Values from experiment

According to lab measurements, Pb5TeO8 (monoclinic) has a unit cell of a = 7.443 Å, b = 12.011 Å, c = 10.657 Å.
In the laboratory, SmCrO3 (orthorhombic) shows a unit cell of b = 5.508 Å.
In the laboratory, YNiAl2 (MgCuAl2 type) shows a unit cell of a = 4.072 Å, b = 10.13 Å.
According to lab measurements, Ca2Al1.5Mn1.5(SiO4)3OH (piemontite, monoclinic) has a unit cell of a = 8.95 Å, b = 5.7 Å.
According to lab measurements, Mg3.5Al9Si1.5O20 (sapphirine) has a unit cell of a = 11.266 Å, b = 14.401 Å, c = 9.929 Å.
According to lab measurements, LaPb3 (cubic) has a unit cell of a = 4.893 Å.
In the laboratory, CsZnMoO3F3 (Fd-3m, defect pyrochlore) shows a unit cell of a = 10.39 Å.
According to lab measurements, NbOI2 (monoclinic) has a unit cell of a = 15.08 Å, b = 3.92 Å, c = 7.48 Å.